Reported measurements

Measurements on Nb2O5 yield a melting point of 1460 °C. By experiment, one obtains for Si(NCO)4 (isocyanate isomer) a melting point of 26 °C. Measurements on PuPd (incongruent (peritectic)) yield a melting point of 1150 °C. Measurements on H2O (ice, in air-saturated water) yield a melting point of 0 °C. Measurements on UAl2 (Fd-3m, MgCu2 type (C15), solidus) yield a melting point of 1620 °C. By experiment, one obtains for Y3Si5 a melting point of 1635 °C. By experiment, one obtains for Mg2Zn11 (cubic, Mg2Cu6Al5 type, incongruent, peritectic) a melting point of 379 °C. Measurements on NO (solid) yield a melting point of -163 °C. Measurements on SrCl2 (anhydrous) yield a melting point of 872 °C. By experiment, one obtains for ThC2 a melting point of 2700 °C. Measurements on UB2 (P6/mmm, AlB2 type, approximate) yield a melting point of 2400 °C. Measurements on Ni (fcc) yield a melting point of 1455 °C. Measurements on InP (under 27.5 atm vapour pressure) yield a melting point of 1062 °C. By experiment, one obtains for TiC a melting point of 3060 °C. Measurements on Pd9Te4 (incongruent) yield a melting point of 605 °C. Measurements on PbSO4 (approximate) yield a melting point of 1085 °C. Measurements on AlSb (congruent) yield a melting point of 1070 °C. By experiment, one obtains for SrUO4 (approximate) a melting point of 1800 °C. Measurements on WB (β) yield a melting point of 2800 °C. By experiment, one obtains for Cu2S (cubic) a melting point of 1130 °C. Measurements on SiO2 (cristobalite, approximate value) yield a melting point of 1700 °C. Measurements on BiBO3 yield a melting point of 685 °C. Measurements on BaB2O4 yield a melting point of 1095 °C. By experiment, one obtains for PbS (rocksalt) a melting point of 1119 °C.